| composition | Debye temperature [K], experimental |
|---|---|
| Th (from measurements near half the Debye temperature) | 140 |
| Al (average over temperature range of specific-heat data, calorimetric) | 398 |
| Yb (β, at 0 K, calorimetric) | 109 |
| Sr8Ga16Si10Ge20 (type-I clathrate, calorimetric) | 315 |
| Al63Cu24Fe13 (icosahedral quasicrystal, approximate) | 540 |
| Ar (solid, low-temperature limit, calorimetric) | 92 |
| NiBr2(H2O)6 (Debye plus B/T^2 magnetic term fitted above the magnetic transition, up to 30 K, calorimetric) | 125.7 |
| Cu (limit at 0 K, calorimetric) | 344.3 |
| MgO (Fm-3m, rock salt, Hill average from single-crystal constants, elastic, 300 K) | 937.2 |
| MgO (high-temperature limit, calorimetric) | 779 |
| Pd (low-temperature value) | 274 |
| PbS (Fm-3m, NaCl type) | 210 |
| RbI (near 0 K, from T^3 law, calorimetric) | 103 |
| Fe (α, calorimetric) | 465 |
| B (at T about half the Debye temperature, calorimetric) | 1220 |
| YBa2Cu3O7 (ceramic, unirradiated, calorimetric) | 375 |
| H2O (ice) | 315 |
| NbN0.91 (Fm-3m, B1, computed per mole of metal atoms, not per mole of all atoms, calorimetric) | 307 |
| Ar (fcc, approximate, temperature dependent) | 85 |
| Zn (Debye fit near T = 0.3 theta, calorimetric) | 250 |
| Cu (calorimetric) | 344.5 |
| Ta (calorimetric) | 245 |
| PtSc (Pm-3m, CsCl type, extrapolated to 0 K, calorimetric) | 227 |
| BN (F-43m, cubic) | 1900 |
| NiMnSb (bulk, from wave vector dependent scattering) | 312 |
| Ba8NiZn6.6Ge38.4 (from thermal expansion) | 200 |
| Cr (bcc) | 630 |
| La0.5Ca0.5Mn0.9Cu0.1O3 (calorimetric) | 460 |
| Ag (from room-temperature isotropic elastic constants, elastic, 298 K) | 214 |
| KBr (calorimetric) | 179 |
| CdSe (P63mc, wurtzite) | 181 |
| Lu (low-temperature limit (0 K)) | 190 |